Experimental results

formula & method & resistivity [μΩ cm] \\
\hline
Ni0.719Cr0.215Al0.041Fe0.020Mn0.005 (annealed 400 C 1 h, nominal composition converted from wt%) & experiment & 121 \\
SrVO3 (film, perovskite, epitaxial film on LaAlO3, pulsed laser deposited at 700 C, mixed V4+/V5+ likely, 77 K) & experiment & 3 \\
MgB2 (P6/mmm, film, AlB2 type, film grown at about 550 C, before water exposure, 298 K) & experiment & 12 \\
Pt (residual resistivity subtracted, 200 K) & experiment & 6.8 \\
Mg (291 K) & experiment & 4.3 \\
Fe0.5124Ni0.4876 (300 K) & experiment & 31 \\
Pu (Fm-3m, δ, 625 K) & experiment & 100 \\
Nb3B4 (300 K) & experiment & 34 \\
Pb (residual resistivity subtracted, 80 K) & experiment & 5 \\
TiB2 (ceramic, 298 K) & experiment & 15 \\
Ni0.739Cr0.219Mn0.042 (annealed 400 C 1 h, nominal composition converted from wt%) & experiment & 116 \\
Ni0.777Fe0.223 (78.5 wt% Ni, annealed 1000 C, quenched from 600 C) & experiment & 16 \\
Mg (P63/mmc, hcp, 573 K) & experiment & 9.5 \\
Ce (polycrystal, 373.2 K) & experiment & 80 \\
Ag (ideal, residual resistivity subtracted, 273 K) & experiment & 1.5 \\
Ba (bcc, ultra-high purity, 273 K) & experiment & 29 \\